Values from experiment

Q: What monoclinic angle β has been measured for Cu2SnS3 (polycrystal, monoclinic)?
A: 110 °.

Task: give the experimental result for (NH4)(VO)2(PO4)2(H2O)3.
Answer: monoclinic angle β 105 °